Laboratory data

As measured, Cu (along [111], 293 K) is found to have a Young's modulus of 198 GPa.
As measured, (PbZn0.3333Nb0.6667O3)0.93(PbTiO3)0.07 (1/s11E, constant field, perpendicular to poling axis) is found to have a Young's modulus of 14.8 GPa.
As measured, Sn (polycrystal, self annealed, fine grained, tension, 298 K) is found to have a Young's modulus of 44.3 GPa.
As measured, Ni (unmagnetised, hard, approximate value, 293 K) is found to have a Young's modulus of 219.2 GPa.
Zr (hard-drawn) was studied experimentally, and its Young's modulus equals 100 GPa.
As measured, ZnTe (film, epilayer) is found to have a Young's modulus of 61.8 GPa.
W (polycrystal, hard wire) was studied experimentally, and its Young's modulus equals 365 GPa.
Zn (P63/mmc, hcp, in the basal plane) was studied experimentally, and its Young's modulus equals 120 GPa.